Laboratory data

composition	diffusion prefactor D0 (measured) [cm²/s]
Yb (polycrystal, γ, for Yb, 998 to 1083 K)	0.12
Fe (Im-3m, α, ferromagnetic range, for Fe, 973 to 1023 K)	2
Al (for Al, 515 to 770 K)	0.14
Sn (for Cd, along [100], 460 to 500 K)	120
Si (interstitial oxygen, for O)	0.17
Zr (β, low-energy term of two-exponential fit, for Ce, 1153 to 1873 K)	0.032
Cu (for H, 723 to 1198 K)	0.011
Fe (for Ag, 1021 to 1161 K)	1950
Cu (trace Ni, for Ni)	1.7
Fe0.9136Si0.0864 (polycrystal, for Fe, 1073 to 1373 K)	4.9
Fe (γ, for Fe, 1337 to 1668 K)	0.18
Si (first-order approximation, for P)	3.9
Fe (Fm-3m, γ, for N)	0.043
Ta0.3W0.7 (polycrystal, intrinsic diffusion coefficient, for Ta, 1573 to 2373 K)	1.8
Fe0.404Cr0.163Ni0.433 (fcc, for Ni)	1.8
Al0.3Ga0.7As (film, Si-pulse-doped layers, rapid lamp and furnace annealing, for Si)	1e-08
Ti (polycrystal, β, for Pu, 1173 to 1400 K)	1.4e-06
Cu2O (in 0.1 torr oxygen, for Cu)	0.044
Al2O3 (for O)	2900
Nb (Im-3m, bcc, for O)	0.0053
HgTe (for Mn, 523 to 623 K)	0.00015
Hf (Im-3m, β (bcc), for C)	0.8
Si0.5Ge0.5 (film, relaxed, for As, 1023 to 1293 K)	18
Fe (α, for Fe)	5.8